Reported measurements

compound & method & linear thermal expansion coefficient [10⁻⁶/K] \\
\hline
ThSiO4 (β, monoclinic, along b, 1173 K) & experiment & 9 \\
UO2 (293 to 1219 K) & experiment & 10.8 \\
Pd (approximate value, 298 K) & experiment & 11 \\
HfC0.98 (298 to 1273 K) & experiment & 6.8 \\
LiF (673 K) & experiment & 49.3 \\
BaZr0.7Ce0.2Y0.1O3 (oxygen-deficient, dry Ar, cooling 5 K/min, possible partial hydration, 393 to 1023 K) & experiment & 8.7 \\
(La0.8Sr0.2)0.9FeO3 (ceramic, perovskite, oxygen-deficient (3-delta), 298 to 1273 K) & experiment & 11.55 \\
B4C (ceramic, 293 to 1273 K) & experiment & 4.5 \\
(La0.75Sr0.25)0.95Cr0.5Mn0.5O3 (ceramic, mean, oxygen-deficient (3-delta), 1073 to 1573 K) & experiment & 15 \\
HfB2 (293 to 2478 K) & experiment & 7.6 \\
As38.7Se61.3 (amorphous) & experiment & 19 \\
PbS (298 K) & experiment & 18 \\
CdSe (along c, 77 to 298 K) & experiment & 2.45 \\
Y2O3 (cubic, 273 to 1673 K) & experiment & 8.2 \\
CaZr4(PO4)6 (NZP type, along c, 302 to 1273 K) & experiment & 7.37 \\
MgCr2O4 (spinel, mean value) & experiment & 7.2 \\
Mg (polycrystal, 293 to 573 K) & experiment & 28 \\
BaBiB11O19 (polycrystal, crystallized glass sample) & experiment & 4.9 \\
CaAl12O19 (P63/mmc, magnetoplumbite, 293 to 1273 K) & experiment & 8 \\
VC (293 to 1673 K) & experiment & 6.95 \\
Y2O3 (cubic) & experiment & 7 \\
AlN (298 to 473 K) & experiment & 4 \\
CuInTe2 (I-42d, chalcopyrite) & experiment & 8.6 \\
Fe2O3 (R-3c, hematite, in the basal plane, 313 K) & experiment & 8.36 \\
Pu (α, simple monoclinic, 294 to 377 K) & experiment & 54 \\
Ti (commercial purity) & experiment & 8.82 \\
S (Fddd, alpha orthorhombic, 286 to 323 K) & experiment & 74.33 \\
MgAl2O4 (Fd-3m, spinel, listed for 500 C comparison) & experiment & 7.77 \\
Ce0.925Sr0.075O1.925 (Fm-3m, fluorite, 298 to 1473 K) & experiment & 13.02 \\
Ba8Cu6Ge40 (Pm-3n, type-I clathrate, 100 to 400 K) & experiment & 12.49 \\
La2NiO4 (ceramic, apparent average in air, oxygen-nonstoichiometric, 548 to 1173 K) & experiment & 13.8 \\
Y2(WO4)3 (orthorhombic, along b, 473 to 1073 K) & experiment & -5.13 \\